## CaO (cubic, 273 to 973 K)
Measured results
linear thermal expansion coefficient: 13.5 10⁻⁶/K

## Pb (polycrystal, cast, on heating, 293 to 473 K)
Measured results
linear thermal expansion coefficient: 30 10⁻⁶/K

## La0.3Sr0.7Al0.65Ta0.35O3 (cubic)
Measured results
linear thermal expansion coefficient: 10 10⁻⁶/K

## Ge28Sb12Se60 (amorphous)
Measured results
linear thermal expansion coefficient: 14 10⁻⁶/K

## Fe2O3 (373 to 1473 K)
Measured results
linear thermal expansion coefficient: 12.5 10⁻⁶/K

## CsBr (Pm-3m, CsCl structure, 283 K)
Measured results
linear thermal expansion coefficient: 46.5 10⁻⁶/K

## CuAl (C2/m)
Measured results
linear thermal expansion coefficient: 11.9 10⁻⁶/K

## Co (P63/mmc, hcp)
Measured results
linear thermal expansion coefficient: 12 10⁻⁶/K